Measured properties

GdNiO3 (orthorhombic) by measurement -> magnetic order antiferromagnetic
Gd3Rh2 (polycrystal, Y3Rh2 type) by measurement -> magnetic order ferromagnetic
UPd2Al3 by measurement -> magnetic order antiferromagnetic
La0.6Sr0.4FeO3 (quenched from 700-1500 C, oxygen-deficient; small canted ferromagnetic component) by measurement -> magnetic order antiferromagnetic
ErFeO3 (Pnma, orthorhombic perovskite, G-type Fe order, canted with weak ferromagnetic moment) by measurement -> magnetic order antiferromagnetic
GdCo9Fe3B6 (R-3m) by measurement -> magnetic order ferrimagnetic
EuO (slightly nonstoichiometric, oxygen vacancies) by measurement -> magnetic order ferromagnetic
CoCO3 (with weak spontaneous magnetization) by measurement -> magnetic order antiferromagnetic
GdCoO3 (Pnma) by measurement -> magnetic order antiferromagnetic
MnS (fcc magnetic ion lattice) by measurement -> magnetic order antiferromagnetic
Mn6N2.58 by measurement -> magnetic order antiferromagnetic
ZnFe2O4 (spinel, helical, moments in (001) plane, tetragonally distorted below transition) by measurement -> magnetic order antiferromagnetic